Reported measurements

composition & method & Curie temperature [K] \\
\hline
ZnSiAs2 (I-42d, polycrystal, chalcopyrite, doped with 2 wt% Mn, p-type) & experiment & 337 \\
BaFe12O19 (hexagonal) & experiment & 723 \\
Co (bulk) & experiment & 1394 \\
Gd0.4Dy0.6Ni2 & experiment & 52.5 \\